Experimental results

- S (rhombic, 297 K): heat capacity (measured) 5.47 cal/(mol K)
- Na2SO4 (298 K): heat capacity (measured) 30.55 cal/(mol K)
- PbCrO4 (mean over range, 292 to 323 K): heat capacity (measured) 29.1 cal/(mol K)
- Mn3Si (298 K): heat capacity (measured) 23.865 cal/(mol K)
- TiO2 (P42/mnm, rutile, 298 K): heat capacity (measured) 13.5 cal/(mol K)
- TiS2 (298 K): heat capacity (measured) 16.23 cal/(mol K)
- Ce (fcc, 298 K): heat capacity (measured) 6.44 cal/(mol K)
- UO3 (γ, orthorhombic, 298 K): heat capacity (measured) 19.52 cal/(mol K)
- WO3 (mean value over a temperature interval, 297 K): heat capacity (measured) 18.16 cal/(mol K)
- PbO2 (P42/mnm, β (rutile)): heat capacity (measured) 14.87 cal/(mol K)
- Sc (α, 298 K): heat capacity (measured) 6.1 cal/(mol K)
- Tb (P63/mmc, hcp): heat capacity (measured) 6.92 cal/(mol K)
- Cs (bcc, 293 K): heat capacity (measured) 7.5 cal/(mol K)
- Mg2SiO4 (β, 298 K): heat capacity (measured) 26.3 cal/(mol K)
- MgAl2O4 (288 to 319 K): heat capacity (measured) 28 cal/(mol K)
- Cr2O3 (tabulated as Cv, said usable as Cp, 300 K): heat capacity (measured) 26.4 cal/(mol K)
- PuCl3 (298 K): heat capacity (measured) 24.58 cal/(mol K)
- RbBr (298 K): heat capacity (measured) 12.7 cal/(mol K)
- Fe2O3(H2O)3 (286 to 373 K): heat capacity (measured) 47.8 cal/(mol K)
- CeO2 (mean over range, 273 to 373 K): heat capacity (measured) 15.1 cal/(mol K)
- NH4Br (solid, 274 to 328 K): heat capacity (measured) 22.8 cal/(mol K)
- K (300 K): heat capacity (measured) 7.071 cal/(mol K)
- Pb (300 K): heat capacity (measured) 6.422 cal/(mol K)
- CuBr2 (298 K): heat capacity (measured) 18.102 cal/(mol K)
- Cd (α, 298 K): heat capacity (measured) 6.2 cal/(mol K)
- SrTiO3 (298 K): heat capacity (measured) 23.51 cal/(mol K)
- NbF5 (298 K): heat capacity (measured) 32.2 cal/(mol K)
- LiF (Fm-3m, rock-salt): heat capacity (measured) 9.994 cal/(mol K)
- GeSe (298 K): heat capacity (measured) 11.949 cal/(mol K)
- NaCl (298 K): heat capacity (measured) 12.1 cal/(mol K)
- Na2HPO4(H2O)7 (275 to 307 K): heat capacity (measured) 86.6 cal/(mol K)
- CuSiO3(H2O) (constant value given for the temperature range, 293 to 323 K): heat capacity (measured) 29 cal/(mol K)